Experimental results

As measured, KAgO (I4/mmm) is found to have a unit cell of a = 9.925 Å, c = 5.458 Å.
EuGe (CrB type) was studied experimentally, and its unit cell equals a = 4.73 Å.
Ni3Ti (P63/mmc, Ni3Ti type) was studied experimentally, and its unit cell equals c = 8.31 Å.
As measured, TbIr2Ge2 (P4/nmm) is found to have a unit cell of a = 4.144 Å, c = 10.222 Å.